{"formula": "Ti (hexagonal, 99.5% pure, 293 K)", "source": "experimental", "thermal conductivity [W/(m K)]": 16}